Reported measurements

- ZnS (eps11, clamped, at 10 kHz, 298 K): static permittivity (experimental) 8.32
- AlO(OH) (diaspore, radio frequencies, natural mineral, along c): static permittivity (experimental) 7.27
- Pb(Zn0.3183Nb0.6367Ti0.045)O3 (poled crystal, epsilon11, along a, 298 K): static permittivity (experimental) 3100
- RbF (Fm-3m, NaCl structure, 350 K): static permittivity (experimental) 6.59
- Ag3SbS3 (pyrargite, 300 K): static permittivity (experimental) 27
- GaAs (F-43m, zincblende, at 70 GHz, 100 K): static permittivity (experimental) 12.79
- Ba0.6Sr0.4TiO3 (film, at 100 kHz, uniform-composition film on Pt-Si, 298 K): static permittivity (experimental) 176
- (PbFe0.5Nb0.5O3)0.56(PbFe0.6667W0.3333O3)0.31(PbMg0.3333Nb0.6667O3)0.13 (ceramic, perovskite, 298 K): static permittivity (experimental) 16950